[measured] IrO2 (298.15 K): formation enthalpy = -242.7 kJ/mol
[measured] Ta2O5 (298 K): formation enthalpy = -2040 kJ/mol
[measured] NaNH2 (298.15 K): formation enthalpy = -123.8 kJ/mol
[measured] CaB2O4 (298 K): formation enthalpy = -2077 kJ/mol
[measured] GaAs (cubic, 298 K): formation enthalpy = -74.1 kJ/mol
[measured] K2HgBr4: formation enthalpy = -963.6 kJ/mol
[measured] MnSO4 (298 K): formation enthalpy = -1066.5 kJ/mol
[measured] FeWO4 (P2/c, ferberite, 298.15 K): formation enthalpy = -1184.5 kJ/mol
[measured] S4N4 (298 K): formation enthalpy = 460 kJ/mol
[measured] LaB6 (cubic hexaboride): formation enthalpy = -400 kJ/mol
[measured] YCl3 (298 K): formation enthalpy = -974.3 kJ/mol
[measured] Fe2P (298 K): formation enthalpy = -161 kJ/mol